Laboratory data

## LaCuSO (reflectivity)
Lab-measured results
optical gap: 3.1 eV

## CuGaO2 (film, delafossite, direct)
Lab-measured results
optical gap: 3.6 eV

## Rh2O3 (R-3c, corundum, indirect, reflectance, 298 K)
Lab-measured results
optical gap: 1.22 eV

## In2O3 (Ia-3, film, 1.1e+21 carriers per cm³, bixbyite, Sn-doped (ITO), 5% Sn/In in spray solution, includes 0.5 eV Moss-Burstein shift, optical absorption extrapolation)
Lab-measured results
optical gap: 4.2 eV

## ZnTe (bulk value)
Lab-measured results
optical gap: 2.3 eV

## WO3 (amorphous, film, sol-gel film)
Lab-measured results
optical gap: 3.31 eV

## MoSe2 (bulk, indirect, 298 K)
Lab-measured results
optical gap: 1.1 eV

## Zn0.99Ni0.01O (powder, calcined at 1100 C, UV absorption)
Lab-measured results
optical gap: 2.85 eV

## CdTe (film, cubic, electrodeposited at 70 C, annealed at 150 C, UV-Vis Tauc plot)
Lab-measured results
optical gap: 1.47 eV

## NiO (optical absorption edge)
Lab-measured results
optical gap: 3.8 eV

## NiO (direct)
Lab-measured results
optical gap: 3.8 eV

## Al2O3 (R-3c, sapphire)
Lab-measured results
optical gap: 8.3 eV

## Al0.51Ga0.49N (film, top layer of UV detector structure on sapphire, optical absorption, 298 K)
Lab-measured results
optical gap: 4.6 eV

## ZnO (P63mc, film, wurtzite, Al-doped, 0.5 at.% Al, optical transmission)
Lab-measured results
optical gap: 3.56 eV

## WO3 (amorphous, film, CVD, as-deposited, indirect allowed extrapolation, spectrophotometry)
Lab-measured results
optical gap: 3.1 eV

## ZnO (P63mc, film, wurtzite, undoped sol-gel nanocrystalline film on glass, optical transmittance)
Lab-measured results
optical gap: 3.27 eV